composition	band gap (measured) [eV]
Cd2Bi10S17	1.26
PbTe (298 K)	0.32